{"formula": "MgHAsO4(H2O)7", "source": "measured", "density [g/cm³]": 1.94}
{"formula": "NaCl (Fm-3m, halite, given as specific gravity)", "source": "measured", "density [g/cm³]": 2.168}
{"formula": "Pd (293 K)", "source": "measured", "density [g/cm³]": 12.07}
{"formula": "Ce (Fm-3m, γ, fcc, 298 K)", "source": "measured", "density [g/cm³]": 6.773}
{"formula": "La (hcp, 298 K)", "source": "measured", "density [g/cm³]": 6.14}
{"formula": "Li4SiO4 (ceramic, biphasic sample with nominal 10 mol% Li2TiO3)", "source": "measured", "density [g/cm³]": 2.391}
{"formula": "HgBr2", "source": "measured", "density [g/cm³]": 6.08}
{"formula": "LiBr (cubic, 298 K)", "source": "measured", "density [g/cm³]": 3.464}